Measured properties

As measured, CaMgSi2O6 (diopside, 298 K) is found to have an elastic constant C35 of 43 GPa.